Experimental results

In the laboratory, Mg (P63/mmc, hcp, atomisation enthalpy at 298 K, 298 K) shows a cohesive energy of 149 kJ/mol.
According to lab measurements, Eu (sublimation enthalpy at 25 C, 298 K) has a cohesive energy of 178.08 kJ/mol.
In the laboratory, K (standard atomization enthalpy at 298 K, not 0 K, 298 K) shows a cohesive energy of 89 kJ/mol.
In the laboratory, Ta (atomization enthalpy at 0 K, 0 K) shows a cohesive energy of 782 kJ/mol.
According to lab measurements, P has a cohesive energy of 334 kJ/mol.
According to lab measurements, V (enthalpy of atomisation at 298 K, not 0 K, 298 K) has a cohesive energy of 514.2 kJ/mol.
In the laboratory, K (standard enthalpy of atomization at 298 K, 298 K) shows a cohesive energy of 89 kJ/mol.
In the laboratory, Nb (heat of sublimation) shows a cohesive energy of 722 kJ/mol.
In the laboratory, Cu (sublimation enthalpy at 298 K, 298 K) shows a cohesive energy of 337.4 kJ/mol.
In the laboratory, Pd (sublimation enthalpy to atoms) shows a cohesive energy of 376.6 kJ/mol.
According to lab measurements, Cd (standard atomisation enthalpy at 298 K, 298.15 K) has a cohesive energy of 112.8 kJ/mol.
In the laboratory, Ag (0 K) shows a cohesive energy of 285.4 kJ/mol.